Experimental results

Mn0.02Zr0.98 (polycrystal, for Mn, 1173 to 1473 K) by measurement -> activation energy of diffusion 104.6 kJ/mol
V (Im-3m, bcc, for C) by measurement -> activation energy of diffusion 114.2 kJ/mol
NiSb (polycrystal, γ, for Sb, 1150 to 1373 K) by measurement -> activation energy of diffusion 278 kJ/mol
Co0.543Ga0.457 (polycrystal, for Co, 1250 to 1340 K) by measurement -> activation energy of diffusion 305.9 kJ/mol
WSi2 (bulk of silicide layer, Si powder with 2.5 wt% NaCl activator, for Si, 1473 to 1623 K) by measurement -> activation energy of diffusion 42 kJ/mol
Sn (for Au, along c, 403 to 503 K) by measurement -> activation energy of diffusion 46.1 kJ/mol
Mg (chemical diffusion, dilute solute, for Ce, 773 to 871 K) by measurement -> activation energy of diffusion 175.8 kJ/mol
Fe (γ, interstitial diffusion, for H) by measurement -> activation energy of diffusion 43 kJ/mol